Measured properties

CaSO4(H2O)0.5 (α-hemihydrate) by measurement -> monoclinic angle β 90.18 °